For ZrTe3, the bandgap is zero. With a bandgap of 0.75 eV, Se0.5Te0.5 is a semiconductor.